Values from experiment

In the laboratory, CdTe (for Cl) shows a diffusion prefactor D0 of 0.071 cm²/s.
According to lab measurements, TaC (for Ta) has a diffusion prefactor D0 of 24.6 cm²/s.
In the laboratory, Fe (Im-3m, α, bcc, paramagnetic range, for Ni) shows a diffusion prefactor D0 of 1.3 cm²/s.
In the laboratory, Ge (interstitial solute, for Li) shows a diffusion prefactor D0 of 0.0091 cm²/s.
In the laboratory, Fe (α, bcc, for Fe) shows a diffusion prefactor D0 of 118 cm²/s.
According to lab measurements, Pr (polycrystal, α, for Fe, 885 to 1060 K) has a diffusion prefactor D0 of 0.0021 cm²/s.
According to lab measurements, Cu (for Ge, 923 to 1288 K) has a diffusion prefactor D0 of 0.397 cm²/s.
According to lab measurements, Cu (Fm-3m, fcc, lattice self-diffusion, for Cu) has a diffusion prefactor D0 of 0.16 cm²/s.
According to lab measurements, Cu (for Pd) has a diffusion prefactor D0 of 1.74 cm²/s.
In the laboratory, Cu (polycrystal, for Ni, 1133 to 1343 K) shows a diffusion prefactor D0 of 1.7 cm²/s.
According to lab measurements, ZnSe (for Ga, 1173 to 1373 K) has a diffusion prefactor D0 of 181 cm²/s.
In the laboratory, C (for U, in the basal plane, 1673 to 2473 K) shows a diffusion prefactor D0 of 6760 cm²/s.
According to lab measurements, V (Im-3m, bcc, for O) has a diffusion prefactor D0 of 0.025 cm²/s.
According to lab measurements, Cr0.18Fe0.82 (polycrystal, for Cr, 1123 to 1693 K) has a diffusion prefactor D0 of 0.46 cm²/s.
In the laboratory, Na (Im-3m, bcc, for Na) shows a diffusion prefactor D0 of 0.24 cm²/s.
In the laboratory, W (for W) shows a diffusion prefactor D0 of 1.88 cm²/s.
According to lab measurements, NaCl (saturation value, fully associated complexes; simultaneous with Cd, for Pb, 620 to 842 K) has a diffusion prefactor D0 of 0.014 cm²/s.
In the laboratory, Fe3O4 (in argon, for Fe, 1123 to 1348 K) shows a diffusion prefactor D0 of 600000 cm²/s.
In the laboratory, TiAl (γ, 53-56 at.% Al, for Al) shows a diffusion prefactor D0 of 211 cm²/s.
According to lab measurements, Al (for Zn) has a diffusion prefactor D0 of 1.1 cm²/s.
In the laboratory, Pd (Fm-3m, fcc, for Pd) shows a diffusion prefactor D0 of 0.2 cm²/s.
According to lab measurements, Ti (β, for N, 1173 to 1873 K) has a diffusion prefactor D0 of 0.0045 cm²/s.
According to lab measurements, CsCl (polycrystal, α, pressed powder, for Cs, 738 to 893 K) has a diffusion prefactor D0 of 0.1 cm²/s.
According to lab measurements, AgCl (for Mn) has a diffusion prefactor D0 of 3.5 cm²/s.